Values from experiment

## Si (diamond)
Measured results
zone-centre TO phonon: 15.69 THz